Experimental results

| compound | linear thermal expansion coefficient [10⁻⁶/K], measured |
|---|---|
| U0.8Pu0.2O2 (Fm-3m, fluorite, 298 K) | 9.4 |
| Si3N4 (amorphous) | 3.1 |
| B4C (rhombohedral, 298 to 773 K) | 4.78 |
| NaY(WO4)2 (I41/a, scheelite, Yb-doped, about 6 at% Yb in melt, along c, 473 to 1273 K) | 18.3 |
| FeO (possibly elevated) | 12.2 |
| SiC (material of density 3.00 g/cm3) | 2.3 |
| Co (along c, 306 to 373 K) | 16.1 |
| Zn (in the basal plane, 150 K) | 8 |
| BeO (ceramic, substrate ceramic) | 7.5 |
| Sc2O3 (ceramic, 373 K) | 6.34 |
| Se (along a, 293 K) | 68 |
| NaCl (Fm-3m, rock-salt, 300 K) | 39 |